Experimental results

When Na2Al2Si3O10(H2O)3 (at 589 nm, paranatrolite, greatest principal value) is measured, the refractive index is 1.5. Researchers measured Ca6Al2Si3O15(H2O)32 (at 589 nm, in the basal plane) and found that its refractive index is 1.5. Researchers measured AlP (F-43m, at 500 nm, zinc-blende) and found that its refractive index is 3. When CsTiOAsO4 (at 1320 nm, greatest principal value, 298 K) is measured, the refractive index is 1.9. When GaAs (at 3000 nm) is measured, the refractive index is 3.3. Researchers measured (UO2)6SO4(OH)10(H2O)12 (at 589 nm, uranopilite) and found that its refractive index is 1.6. When Mg3B2(OH)6(PO4)2(H2O)6 (at 589 nm, lueneburgite, greatest principal value) is measured, the refractive index is 1.5. When Ca2SiO4 (at 589 nm, uniaxial positive form, in the basal plane) is measured, the refractive index is 1.7. When KH2PO4 (at 266 nm, along c, 298 K) is measured, the refractive index is 1.5. When CuInTe2 (I-42d, chalcopyrite) is measured, the refractive index is 3.4. When CaWO4 (at 589 nm, scheelite, along c) is measured, the refractive index is 1.9. When NH4NO3 (Pmmn, at 588 nm, orthorhombic, stable -18 to 32 C, greatest principal value) is measured, the refractive index is 1.6. When FeAl2O4 (at 589 nm, hercynite, approximate value) is measured, the refractive index is 1.8. Researchers measured YVO4 (at 632.8 nm, in the basal plane, 298 K) and found that its refractive index is 2. When Sr2SiO4 (at 656.3 nm, greatest principal value) is measured, the refractive index is 1.8. Researchers measured Ca2CuB2(OH)12 (at 589 nm, least principal value) and found that its refractive index is 1.6. When AlAs (at 898 nm, at photon energy 1.38 eV) is measured, the refractive index is 3. When UO3(MoO3)2(H2O)4 (at 589 nm, iriginite, approximate, greatest principal value) is measured, the refractive index is 1.9. When K3Na(SO4)2 (P-3m1, at 589 nm, glaserite, along c, 298 K) is measured, the refractive index is 1.5. When Na2Cu(SO4)2(H2O)2 (at 589 nm, least principal value) is measured, the refractive index is 1.5. Researchers measured ZnS (at 1064 nm, α (hexagonal), along c) and found that its refractive index is 2.3. When NaAlSi3O8 (at 589 nm, albite, least principal value) is measured, the refractive index is 1.5. Researchers measured CePO4(H2O) (at 589 nm, least principal value) and found that its refractive index is 1.6. When Mg(UO2)2(PO4)2(H2O)10 (P21/c, at 589 nm, saleeite, greatest principal value) is measured, the refractive index is 1.6. When CaMg0.37Fe0.63Si2O6 (at 589 nm, monoclinic pyroxene, minor Al2O3, Fe2O3 and excess MgSiO3/FeSiO3 neglected in composition; averaged over similar samples, least principal value) is measured, the refractive index is 1.7. When CuI (at 589 nm, marshite) is measured, the refractive index is 2.3. When CaSO4 (at 589 nm, orthorhombic, middle principal value, 298 K) is measured, the refractive index is 1.6. Researchers measured (NH4)3B15O20(OH)8(H2O)4 (C2/c, at 589 nm, ammonioborite, least principal value) and found that its refractive index is 1.5. Researchers measured Rb2AmF6 (least principal value) and found that its refractive index is 1.5. When MnAl6Si4O17(OH)2 (P21/m, at 589 nm, davreuxite, greatest principal value) is measured, the refractive index is 1.7. Researchers measured NH4H2PO4 (at 200 nm, in the basal plane) and found that its refractive index is 1.6. Researchers measured GaAs (at 8263 nm, 298 K) and found that its refractive index is 3.3.